RhMo is a metallic conductor, and has no gap. GdMo₆S₈ is a metallic conductor, and has no gap.